As measured, MgAl2O4 (Fd-3m, ceramic, spinel, transparent ceramic, grain size 1.5 um) is found to have a Vickers hardness of 13.23 GPa.
B2O3 (amorphous, glass with H3BO3 surface layer from air exposure) was studied experimentally, and its Vickers hardness equals 1.5 GPa.
Al2O3 was studied experimentally, and its Vickers hardness equals 29 GPa.
TiB2 (ceramic, commercial ceramic, density 4.3 g/cm3) was studied experimentally, and its Vickers hardness equals 33 GPa.